ZnS (F-43m, at 535 nm, sphalerite) by measurement -> refractive index 2.4007
CdTe (film, at 2000 nm) by measurement -> refractive index 2.6
ZnO (at 589 nm, hexagonal, in the basal plane) by measurement -> refractive index 2.0036
GeO2 (P42/mnm, at 589 nm, rutile, least principal value) by measurement -> refractive index 1.945
K2TiSi6O15 (P-1, at 589 nm, davanite, least principal value) by measurement -> refractive index 1.66
NH4Ga(SO4)2(H2O)12 (at 589 nm, alum, 288 to 294 K) by measurement -> refractive index 1.4684
CaMg0.908Ti0.092Al0.184Si1.816O6 (at 589 nm, clinopyroxene, greatest principal value) by measurement -> refractive index 1.716
Cs2Pt(CN)6 (middle principal value) by measurement -> refractive index 1.597
(NH4)H2PO4 (at 633 nm, in the basal plane) by measurement -> refractive index 1.522
C (polycrystal, at 630 nm, diamond, CVD, 298 K) by measurement -> refractive index 2.39
Ho2O3 (at 589 nm, C-type) by measurement -> refractive index 1.963
NH4HF2 (Pmna, at 589 nm, orthorhombic F5_8, least principal value) by measurement -> refractive index 1.368
ZnSe (at 4000 nm) by measurement -> refractive index 2.4331
Se (film, near-IR) by measurement -> refractive index 2.48
C (diamond, average index) by measurement -> refractive index 2.42
MgF2 (at 3000 nm, 298 K) by measurement -> refractive index 1.364
Cs2SO4 (at 434 nm, greatest principal value) by measurement -> refractive index 1.5775
Hg2Cl2 (at 671 nm, calomel, in the basal plane) by measurement -> refractive index 1.9556
NaBrO3 (at 579 nm, cubic) by measurement -> refractive index 1.617
CuSO4 (Pnma, at 589 nm, chalcocyanite, greatest principal value) by measurement -> refractive index 1.739
PbNb4O11 (at 1064.2 nm, point group mm2, least principal value) by measurement -> refractive index 2.2979
Pt (at 579 nm) by measurement -> refractive index 2.03
YPO4 (I41/amd, at 589 nm, xenotime, in the basal plane) by measurement -> refractive index 1.72
PbAl3(PO4)2(OH)5(H2O) (R-3m, at 589 nm, plumbogummite, in the basal plane) by measurement -> refractive index 1.653